For Bi2Sn2O7, E_g = 2.75 eV. The conduction band of NH4H2PO4 lies approximately 6.8 eV above its valence band.